PtSb2 has a 0.1 eV energy gap. UPt4Ge12 is a metallic conductor, and has no energy gap.